## CdS (film, direct, chemical bath deposited, annealed in air without CdCl2, average over bath pH 8.3-10.5, Tauc plot)
Lab-measured results
optical gap: 2.3 eV

## ZnO (P63mc, film, wurtzite, approximate value)
Lab-measured results
optical gap: 3.3 eV

## Si0.916H0.084 (amorphous, film, a-Si:H, 8.4% H, LPCVD at 475 C, Tauc plot)
Lab-measured results
optical gap: 1.5 eV

## AgGaS2 (I-42d, film, chalcopyrite, polycrystalline, nonstoichiometric, measured composition Ag0.7GaS1.5, optical absorption edge)
Lab-measured results
optical gap: 2.6 eV

## ZnS (literature value)
Lab-measured results
optical gap: 3.7 eV

## Si0.95C0.05 (amorphous, film, hydrogenated (a-Si1-xCx:H), Tauc plot)
Lab-measured results
optical gap: 1.8 eV

## CuGaO2 (delafossite, direct absorption edge)
Lab-measured results
optical gap: 3.6 eV

## Ag8GeS6 (α'', absorption edge, 295 K)
Lab-measured results
optical gap: 1.4 eV

## BN (film, plasma deposited)
Lab-measured results
optical gap: 5.0 eV

## Zn0.95Mg0.05O (P63mc, film, wurtzite, direct, nominal Mg content, spray-pyrolysed on glass, Tauc plot)
Lab-measured results
optical gap: 3.4 eV

## MgF2
Lab-measured results
optical gap: 11.8 eV

## V2O5 (film, direct allowed transition, magnetron sputtered, 300 K)
Lab-measured results
optical gap: 2.6 eV

## Si0.89C0.11 (amorphous, film, hydrogenated (a-Si1-xCx:H), Tauc plot)
Lab-measured results
optical gap: 1.9 eV

## Si (mostly optical data, may exceed electronic gap)
Lab-measured results
optical gap: 1.1 eV

## ZnO (film, undoped, c-axis textured film on glass, spectroscopic ellipsometry)
Lab-measured results
optical gap: 3.3 eV

## ZnO (crystalline)
Lab-measured results
optical gap: 3.3 eV